Laboratory data

compound & method & melting point [°C] \\
\hline
ZrO2 (approximate) & experiment & 2760 \\
Pr (Im-3m, bcc) & experiment & 935 \\
Re2(PF3)10 & experiment & 182 \\
Zn (polycrystal, 99.993% Zn, cast) & experiment & 419 \\
Se (crystalline) & experiment & 217 \\
Bi (approximate) & experiment & 270 \\
In & experiment & 155 \\
BeO (α) & experiment & 2580 \\